Experiments find that Na2Mg(SO4)2(H2O)4 (P21/c, astrakhanite (blödite)) has a density of 2.2 g/cm³. Experiments find that Mg7F2(SiO4)3 (humite) has a density of 3.24 g/cm³. Experiments find that IrP3 (Im-3, skutterudite, 298 K) has a density of 7.36 g/cm³. Experiment gives SiO2 (α-tridymite, orthorhombic) a density of 2.27 g/cm³. Experiments find that BaSn2S3 (powder, β, orthorhombic, calculated from X-ray cell) has a density of 5.055 g/cm³. Experiment gives Co3(AsO4)2 (P21/c, X-ray density) a density of 5.2 g/cm³. Experiment gives C (graphite, specific gravity) a density of 2.23 g/cm³. Experiment gives ZnSO4(H2O)1 (288 K) a density of 3.28 g/cm³.